| formula | Curie temperature [K], experimental |
|---|---|
| NpAl2 (Laves) | 56 |
| Pr0.7Ca0.3MnO3 | 119 |